Pb0.71Sn0.29Te (Fm-3m, NaCl structure, 298 K) | measured | elastic constant C11 106 GPa
Gd2(MoO4)3 | measured | elastic constant C11 55 GPa